Reported measurements

According to lab measurements, Os (given as specific gravity, 293 K) has a density of 22.6 g/cm³.
In the laboratory, K2Mg(CO3)2 (amorphous, glass) shows a density of 2.39 g/cm³.
In the laboratory, Zn(HSeO3)2(H2O)4 (calculated from cell) shows a density of 2.665 g/cm³.
According to lab measurements, Mn (α, body-centered cubic) has a density of 7.44 g/cm³.
In the laboratory, U3Si shows a density of 15.6 g/cm³.
In the laboratory, Ge2Ni7Zn6 (Fd-3m, filled Ni2Ti type, X-ray density) shows a density of 8.35 g/cm³.
In the laboratory, CuS (298 K) shows a density of 4.64 g/cm³.
According to lab measurements, CuInGeS4 (tetragonal, calculated from X-ray cell) has a density of 4.09 g/cm³.